Experimental results

compound	refractive index (measured)
Ca2FeSi2O7 (at 589 nm, ferroåkermanite, in the basal plane)	1.7
Cu2Cl(OH)3 (at 589 nm, atacamite, single value)	1.9
SiO2 (amorphous, film, visible region, evaporated film)	1.5
P (at 589 nm, uniaxial form, in the basal plane)	2.7
K2Pt(NO2)2Cl4 (isomer with NO2 trans to NO2, least principal value)	1.7
MgF2 (film, approximate, at midpoint of transparency range)	1.4
Ba0.65Sr0.35TiO3 (film, at 550 nm, laser-deposited on MgO (001) at 840 C, reduced packing density)	2.2
MgF2 (at 220 nm)	1.4
ZnS (mean index)	2.4
SnO2 (P42/mnm, at 589 nm, cassiterite, in the basal plane, 298 K)	2
Cs2LiLaBr6 (Ce-doped)	1.9
Mg2B2O5(H2O) (at 589 nm, ascharite, least principal value)	1.6
SiC (P63mc, 6H, infrared, along c, 300 K)	2.6
ZnS (P63mc, at 589 nm, wurtzite, single value)	2.4
SiO2 (at 589 nm, quartz, unirradiated, along c)	1.6
MnO(OH) (P21/c, at 589 nm, manganite, greatest principal value)	2.5
Al6Si2O13 (Pbam, at 589 nm, mullite, free of Fe2O3 and TiO2, greatest principal value)	1.7
K2Fe(SO4)2(H2O)6 (at 656 nm, least principal value)	1.5
SiO2 (at 589 nm, quartz, single value for both rays)	1.6
CdTe (at 20000 nm)	2.6
Pd (film, at 302.1 nm, evaporated)	1.5
(NaPO3)3(H2O)6 (at 589 nm, greatest principal value)	1.4
Li2SO4(H2O) (at 404.7 nm, middle principal value, 298 K)	1.5
Sb2O3 (at 671 nm, senarmontite)	2.1
SrSiO3 (at 486.1 nm, hexagonal Sr3Si3O9, along c)	1.6
LiNbO3 (at 589 nm, in the basal plane, 293 K)	2.3
KNbO3 (at 633 nm, orthorhombic mm2, n3, least principal value)	2.2
Re (at 590 nm)	3.2
ZnSiAs2 (at 11500 nm, in the basal plane, 300 K)	3.2
Na2Mg(SO4)2(H2O)4 (at 589 nm, bloedite, middle principal value)	1.5
CaHPO4(H2O)2 (Cc, at 589 nm, brushite, middle principal value)	1.5
PbF2 (at 406 nm, 291.65 K)	1.8